Q: What Curie temperature has been measured for CrTe?
A: 333 K.

Task: give the experimental result for YFe2 (crystalline).
Answer: Curie temperature 542 K

Task: give the experimental result for Y2Fe17N3 (approximate value).
Answer: Curie temperature 695 K

Task: give the experimental result for Ni50.0Mn36.5Sn13.5 (polycrystal, austenite, ribbon annealed at 1073 K, austenite phase, slightly Mn-richer).
Answer: Curie temperature 306 K

Q: What Curie temperature has been measured for ErRh4B4 (polycrystal, reentrant transition to ferromagnetic normal state)?
A: 0.96 K.

Q: What Curie temperature has been measured for YbNiSn (Pnma, TiNiSi type)?
A: 5.6 K.

Q: What Curie temperature has been measured for Pd0.968Mn0.032 (canted ferromagnet, near-zero spontaneous magnetization)?
A: 5.5 K.

Q: What Curie temperature has been measured for Sr2FeReO6 (I4/m, double perovskite)?
A: 400 K.

Q: What Curie temperature has been measured for Ti7Fe4Ru18B8?
A: 220 K.

Task: give the experimental result for SmFe4As12 (polycrystal, filled skutterudite).
Answer: Curie temperature 39 K

Q: What Curie temperature has been measured for Dy2Co7B3?
A: 350 K.

Q: What Curie temperature has been measured for Tb (ferromagnetic to helical antiferromagnetic transition)?
A: 220 K.

Q: What Curie temperature has been measured for Dy (P63/mmc, hcp)?
A: 88.3 K.

Task: give the experimental result for Ca2FeMoO6 (P21/c).
Answer: Curie temperature 350 K

Q: What Curie temperature has been measured for MnSi (P213, B20, bulk)?
A: 29.5 K.

Task: give the experimental result for Fe7Se8 (hexagonal, approximate, ferrimagnetic ordering).
Answer: Curie temperature 455 K

Task: give the experimental result for NdBaCo2O6 (ordered perovskite).
Answer: Curie temperature 200 K

Q: What Curie temperature has been measured for Cd0.1Fe1.9SnS4 (Fd-3m, spinel)?
A: 338 K.

Q: What Curie temperature has been measured for Fe3B (tetragonal)?
A: 791 K.

Task: give the experimental result for Ce0.8Pr0.2Al2 (in 19 kOe field).
Answer: Curie temperature 11 K

Task: give the experimental result for Dy (P63/mmc, α, hcp, on heating, to antiferromagnetic).
Answer: Curie temperature 90.6 K

Q: What Curie temperature has been measured for Gd2.1Co16.8 (R-3m, Th2Zn17 type)?
A: 1075 K.

Task: give the experimental result for Fe61.0V39.0 (approximate).
Answer: Curie temperature 210 K

Task: give the experimental result for USnCo (P-62m, Fe2P type).
Answer: Curie temperature 80.5 K